Task: give the experimental result for SbSI (paraelectric, above the Curie temperature, thermoabsorption).
Answer: temperature slope of the gap -0.883 meV/K

Task: give the experimental result for Ge (amorphous, optical gap, linear coefficient).
Answer: temperature slope of the gap -0.46 meV/K

Q: What temperature slope of the gap has been measured for InSb (F-43m, zincblende)?
A: -0.29 meV/K.

Task: give the experimental result for CdTe.
Answer: temperature slope of the gap -0.29 meV/K

Q: What temperature slope of the gap has been measured for InP (direct)?
A: -0.3 meV/K.

Task: give the experimental result for Ga2Te3.
Answer: temperature slope of the gap -0.48 meV/K

Q: What temperature slope of the gap has been measured for CdS?
A: -0.47 meV/K.

Task: give the experimental result for S.
Answer: temperature slope of the gap -0.68 meV/K

Task: give the experimental result for GaTe.
Answer: temperature slope of the gap -0.36 meV/K

Q: What temperature slope of the gap has been measured for Ge (linear fit)?
A: -0.39 meV/K.

Task: give the experimental result for InSb (F-43m, zincblende, 100 to 300 K).
Answer: temperature slope of the gap -0.28 meV/K

Task: give the experimental result for EuO (optical absorption edge, above 90 K; shift reverses below, optical absorption).
Answer: temperature slope of the gap -0.1 meV/K

Task: give the experimental result for SbSBr (293 K).
Answer: temperature slope of the gap -0.8 meV/K

Q: What temperature slope of the gap has been measured for InP (F-43m, zincblende, direct, optical absorption, 6 to 300 K)?
A: -0.29 meV/K.

Q: What temperature slope of the gap has been measured for Mg2Ge (Fm-3m, CaF2 type, indirect gap)?
A: -0.18 meV/K.

Task: give the experimental result for Ga0.47In0.53As (lattice matched to InP, linear range near and above room temperature, optical absorption).
Answer: temperature slope of the gap -0.348 meV/K

Task: give the experimental result for AlAs (indirect gap).
Answer: temperature slope of the gap -0.4 meV/K

Q: What temperature slope of the gap has been measured for CdTe (direct gap, optical absorption)?
A: -0.41 meV/K.

Q: What temperature slope of the gap has been measured for Ge?
A: -0.44 meV/K.

Q: What temperature slope of the gap has been measured for Si (linear fit to gap versus temperature)?
A: -0.273 meV/K.

Task: give the experimental result for Pb0.8Sn0.2Te (Fm-3m, NaCl type, 80 to 300 K).
Answer: temperature slope of the gap 0.42 meV/K

Task: give the experimental result for GaAs (F-43m, zincblende, near room temperature, 298 K).
Answer: temperature slope of the gap -0.4 meV/K

Task: give the experimental result for InSe (from shift of n=1 free exciton peak, piezoelectric photoacoustic spectroscopy, 116 to 300 K).
Answer: temperature slope of the gap -0.36 meV/K

Task: give the experimental result for C (Fd-3m, diamond, indirect gap, 300 K).
Answer: temperature slope of the gap -0.11 meV/K